{"formula": "AgCNO (cyanate)", "source": "experimental", "formation enthalpy [kJ/mol]": -95.44}
{"formula": "MgTe (P63mc, wurtzite, 298 K)", "source": "experimental", "formation enthalpy [kJ/mol]": -209.3}